Laboratory data

composition & method & standard entropy [J/(mol K)] \\
\hline
ZnO (P63mc, wurtzite, 298 K) & experiment & 44 \\
SiO2 (298 K) & experiment & 42 \\
PbO (α, tetragonal) & experiment & 66 \\
NiI2 (298 K) & experiment & 139 \\
Fe2TiO4 (Fd-3m, spinel, 298 K) & experiment & 173 \\
V2O5 (298 K) & experiment & 132 \\
NaAlSi3O8 (298 K) & experiment & 207 \\
FeSiO3 (clinoferrosilite, 298.15 K) & experiment & 95 \\
LiBO2 (298.15 K) & experiment & 52 \\
BaMoO4 (tetragonal) & experiment & 149 \\
PdO (298.15 K) & experiment & 39 \\
MoS2 (P63/mmc, molybdenite (C7), 298 K) & experiment & 63 \\
W (298 K) & experiment & 33 \\
Ti2O3 (s-A (low-temperature), 298 K) & experiment & 79 \\
InCl & experiment & 96 \\
TaCl5 (monoclinic, 298 K) & experiment & 222 \\
Ba(OH)2 (298 K) & experiment & 109 \\
SiC (hexagonal, 298 K) & experiment & 16 \\
BN (hexagonal, 298 K) & experiment & 15 \\
NaAlSi2O6(H2O) (analcime, 298.15 K) & experiment & 228 \\
HgI2 (red) & experiment & 180 \\
UO2SO4 (298 K) & experiment & 155 \\
RbBr (298 K) & experiment & 109 \\
(Co(NH3)5Cl)Cl2 (298.15 K) & experiment & 366 \\
C (graphite, 298 K) & experiment & 5.7 \\
MoC (298 K) & experiment & 34 \\
Eu2O3 (cubic) & experiment & 147 \\
CrP (298 K) & experiment & 46 \\
Os (298 K) & experiment & 33 \\
As (gray, 298.15 K) & experiment & 35 \\
CuSO4(H2O)5 (triclinic, 298 K) & experiment & 301 \\
Na2Al2Si2O8(H2O)2 (298 K) & experiment & 364 \\